Measured properties

composition, source, Debye temperature [K]
"Hf (calorimetric, 12.28 K)", measured, 225
Ba8Zn7.33Ge38.67 (resistivity), measured, 220
"CaF2 (chosen to fit specific heat at 100-300 K, calorimetric, 100 to 300 K)", measured, 475
"RbBr (Fm-3m, NaCl structure, near 0 K, elastic, 0 K)", measured, 136.3